Values from experiment

By experiment, one obtains for Na2SnO3(H2O)3 (1s, for Na) a core-level binding energy of 1071.1 eV. Measurements on HfH1.6 (4f7/2, for Hf) yield a core-level binding energy of 14.7 eV. By experiment, one obtains for Cu2ZnSn(S0.3Se0.7)4 (3d5/2, for Sn) a core-level binding energy of 485.5 eV. By experiment, one obtains for Al2O3 (film, 2p, oxide layer on Al, for Al) a core-level binding energy of 75.5 eV. By experiment, one obtains for Tb (5p3/2, for Tb) a core-level binding energy of 22.8 eV. By experiment, one obtains for FeOOH (Fe 2p3/2, component in corrosion layer on steel, carbonated solution, for Fe) a core-level binding energy of 711.5 eV. Measurements on Si (film, Si 2p, vapor deposited, for Si) yield a core-level binding energy of 99.7 eV. By experiment, one obtains for Cu2O (film, 1s, C 1s at 284.8 eV, for O) a core-level binding energy of 530.3 eV. By experiment, one obtains for Yb (5p, doublet not resolved, for Yb) a core-level binding energy of 23 eV. By experiment, one obtains for Sb (4p, unsplit, for Sb) a core-level binding energy of 99 eV. By experiment, one obtains for CuS (powder, Cu 2p3/2, trigonal Cu site, for Cu) a core-level binding energy of 932.2 eV. By experiment, one obtains for ZnS (S 2p, C 1s = 285 eV reference, for S) a core-level binding energy of 162.1 eV. By experiment, one obtains for NiAl2O4 (Ni 2p3/2, for Ni) a core-level binding energy of 856.3 eV. Measurements on Fe3Al (Fe 2p line, for Fe) yield a core-level binding energy of 708.1 eV. Measurements on NaSCN (1s, for Na) yield a core-level binding energy of 1071.3 eV. Measurements on Bi2S3 (Pnma, polycrystal, 4f7/2; lightly CuCl2-doped sample, Bi at grain boundaries, for Bi) yield a core-level binding energy of 158.6 eV. Measurements on SrO (film, 3d5/2, for Sr) yield a core-level binding energy of 132.1 eV. By experiment, one obtains for Se (trigonal, Se 3d, for Se) a core-level binding energy of 55 eV. By experiment, one obtains for Na5H2Ag(IO6)2(H2O)16 (3d5/2, for Ag) a core-level binding energy of 371 eV. By experiment, one obtains for CeO2 (3d5/2, for Ce) a core-level binding energy of 881.9 eV. Measurements on Sn (Sn 3d5/2, for Sn) yield a core-level binding energy of 485 eV. By experiment, one obtains for Mn (2p3/2, for Mn) a core-level binding energy of 639 eV. Measurements on Bi (3d5/2, for Bi) yield a core-level binding energy of 2580 eV. By experiment, one obtains for Pb2P2S6 (4d5/2, C 1s at 285.0 eV, for Pb) a core-level binding energy of 413.3 eV.